In the laboratory, NiPtF6 shows a Curie temperature of 8 K. According to lab measurements, Fe15.3Mn1.7Gd2 (R-3m, Th2Zn17 type) has a Curie temperature of 354 K. In the laboratory, Co2CrAl (Fm-3m, polycrystal, L2_1, annealed 1200 K, 24 h) shows a Curie temperature of 334 K. In the laboratory, La0.8Ca0.2MnO3 (natural oxygen isotopes, approximate) shows a Curie temperature of 205 K. According to lab measurements, Dy2CrSbO7 has a Curie temperature of 16 K. According to lab measurements, La0.7Sr0.3MnO3 has a Curie temperature of 365 K. In the laboratory, Gd3Fe3.5Al1.5O12 shows a Curie temperature of 345 K. In the laboratory, Ba3Co2Fe24O41 (Z-type hexaferrite) shows a Curie temperature of 675 K. In the laboratory, LaFe11.5Si1.5 shows a Curie temperature of 198 K. According to lab measurements, NdOs4Sb12 has a Curie temperature of 0.9 K. In the laboratory, NiMnSb (F-43m, C1b) shows a Curie temperature of 770 K. According to lab measurements, Fe1.14Cr1.72Ti0.14O4 (magnetic transition from sharp drop of magnetisation on warming) has a Curie temperature of 100 K. According to lab measurements, Sc2Fe14B (amorphous, as-quenched ribbon) has a Curie temperature of 328 K. In the laboratory, Co67.0Gd10.5Mo14.5Ar8.0 (amorphous, film) shows a Curie temperature of 430 K. In the laboratory, NiS2 (ferrimagnetic to antiferromagnetic transition) shows a Curie temperature of 30 K. According to lab measurements, UPt0.9Sn1.1 (P-62m, hexagonal Fe2P type) has a Curie temperature of 28 K.